Laboratory data

PuBr3(H2O)6 (monoclinic) | measured | monoclinic angle β 93 °
Ba6Y2Al4O15 (monoclinic) | measured | monoclinic angle β 92 °